| formula | zone-centre LO phonon [cm⁻¹], lab-measured |
|---|---|
| KI (derived from TO frequency and measured dielectric constants) | 138 |
| Cd0.04Zn0.96Te (main mode of mixed crystal, 293 K) | 207 |
| InSb (cubic, 298 K) | 190.4 |
| GaN (wurtzite, A1, extrapolated to 0 K, 0 K) | 738 |
| AlSb (300 K) | 340 |
| CdS (P63mc, wurtzite, A1, along c, 290 K) | 298 |
| GaAs (factorized oscillator fit) | 292.8 |
| BN (cubic) | 1310 |
| In0.53Ga0.47As (zincblende, GaAs-type mode, 298 K) | 272 |
| Al0.15Ga0.85N (film, E1, in the basal plane) | 775.1 |
| EuS (Fm-3m, cubic) | 266.5 |
| NaF (Fm-3m, NaCl type) | 418 |